Experimental results

Fe (α) | lab-measured | linear thermal expansion coefficient 12 10⁻⁶/K
SiC (ceramic, sintered and HIPed, Al sintering aid) | lab-measured | linear thermal expansion coefficient 4.1 10⁻⁶/K
Gd3Sc2Ga3O12 (Cr-doped laser crystal) | lab-measured | linear thermal expansion coefficient 7.9 10⁻⁶/K
Pt (mean coefficient, 273 to 373 K) | lab-measured | linear thermal expansion coefficient 9 10⁻⁶/K
Si (900 K) | lab-measured | linear thermal expansion coefficient 4.18 10⁻⁶/K
AlN (ceramic, hot-pressed, 298 to 473 K) | lab-measured | linear thermal expansion coefficient 4.03 10⁻⁶/K
UN (300 to 1000 K) | lab-measured | linear thermal expansion coefficient 8.9 10⁻⁶/K
BN (hexagonal, along c) | lab-measured | linear thermal expansion coefficient 40 10⁻⁶/K
SiO2 (amorphous, quartz glass) | lab-measured | linear thermal expansion coefficient 0.58 10⁻⁶/K
Ge (800 K) | lab-measured | linear thermal expansion coefficient 7.2 10⁻⁶/K
Ta2C | lab-measured | linear thermal expansion coefficient 7.8 10⁻⁶/K
TiC (298 to 1273 K) | lab-measured | linear thermal expansion coefficient 8 10⁻⁶/K
U (Cmcm, orthorhombic α (A20), 293 K) | lab-measured | linear thermal expansion coefficient 12.6 10⁻⁶/K
CaSiO3 (wollastonite (β, triclinic)) | lab-measured | linear thermal expansion coefficient 6.5 10⁻⁶/K
Ag (from fit to measured data, 300 K) | lab-measured | linear thermal expansion coefficient 18.8 10⁻⁶/K
SiC (polycrystal, chemical vapour composite, beta-SiC seeded with alpha-SiC grains, 298 K) | lab-measured | linear thermal expansion coefficient 2.3 10⁻⁶/K
GaN (hexagonal) | lab-measured | linear thermal expansion coefficient 3.5 10⁻⁶/K
SiO2 (β-quartz, in the basal plane, 873 to 1273 K) | lab-measured | linear thermal expansion coefficient -1.7 10⁻⁶/K
Mn (α, 293 K) | lab-measured | linear thermal expansion coefficient 21.7 10⁻⁶/K
MgF2 (tetragonal, along c) | lab-measured | linear thermal expansion coefficient 13.6 10⁻⁶/K
CdSe (along c, 77 to 298 K) | lab-measured | linear thermal expansion coefficient 2.45 10⁻⁶/K
Ag (Fm-3m, fcc, 273 to 773 K) | lab-measured | linear thermal expansion coefficient 20.61 10⁻⁶/K
Cu (polycrystal, commercially pure, deoxidised, 293 to 573 K) | lab-measured | linear thermal expansion coefficient 17 10⁻⁶/K
Be (polycrystal, commercial purity, 98-99% Be, consolidated powder, 298 K) | lab-measured | linear thermal expansion coefficient 11.4 10⁻⁶/K